compound, source, Schottky barrier for electrons [eV]
"GaAs (n-type, excimer-laser-deposited Zn at 35 mJ/cm2, ideality factor 1.1, with Zn)", experimental, 0.93
"ZnO ((0001) face, chemically cleaned, air-exposed, with Au)", experimental, 0.7
Si (with Mn11Si19), experimental, 0.72
"GaAs (electrodeposited Pt, interface probably oxide contaminated, with Pt)", experimental, 0.89
"CdS (n-type, highest reported value, with Ti, 300 K)", experimental, 0.84
"GaAs ((110) face, in situ cleaved, n-type, with Au)", experimental, 0.98
"C (film, (111) face, diamond, approximate; P-doped homoepitaxial, oxygen-terminated surface, Fermi level pinned, with Ni)", experimental, 4.3
"SiC (P63mc, (0001) face, 4H, n-type, with Au)", experimental, 1.85
"InP (vacuum cleaved, with Au, 300 K)", experimental, 0.49
"Si ((111) face, (3x1)i interface, laterally homogeneous, with Na)", experimental, 0.61
"SiC (P63mc, film, 4H, Si face, n-type epilayer, with Au)", experimental, 1.81
"GaAs ((100) face, n-type, with Cr)", experimental, 0.77
"GaAs (film, 1e+16 carriers per cm³, MOCVD-grown GaAs, metal deposited in UHV, with Y)", experimental, 0.71
"SiC (P63mc, 6H, n-type, with Pd, 300 K)", experimental, 1.01
"GaN (n-type, chemically cleaned, air-exposed, with Pd)", experimental, 0.94
"Si (n-type, with Fe)", experimental, 0.63
"Hg0.3Cd0.7Te ((111) face, I:KI:HBr etched surface, with Cu, 293 K)", experimental, 0.74
"CdS (with Ti, 300 K)", experimental, 0.84
"GaAs ((100) face, n-type, chemically etched surface, with Sn, 300 K)", experimental, 0.68
"GaN (film, 5e+17 carriers per cm³, n-type, ideality factor 1.2, with Cu, 298 K)", experimental, 1.13
"Si ((111) face, clean cleaved surface, with Pt)", experimental, 0.82
"GaAs (before heat treatment, ideality factor 1.01, with Ni)", experimental, 0.86
"Ge (collector of metal-base transistor, with Au)", experimental, 0.45
"HfO2 (film, zero-field, Al/HfO2/SiO2/Si stack, with Al)", experimental, 2.3
"Si (n-type Si, with Fe)", experimental, 0.63
"GaAs ((100) face, n-type, 0.5 A Te interlayer, with Au)", experimental, 0.87
"Si (approximate, films with mixed A and B orientations, with NiSi2)", experimental, 0.66
"Si ((111) face, n-type Si, H-passivated surface, degenerate n-type Bi2Se3 contact, with Bi2Se3)", experimental, 0.31
"SiC (P63mc, 4H, few-layer graphene contact, exfoliated, with C)", experimental, 0.85
"Ga2O3 (C2/m, 2.8e+17 carriers per cm³, β, n-type, H3PO4 etched, ideality factor 1.05, with Ni)", experimental, 1.1
"Si (n-type; C54 TiSi2, with TiSi2)", experimental, 0.58
"CdS (vacuum-cleaved surface, with Ni, 298 K)", experimental, 0.45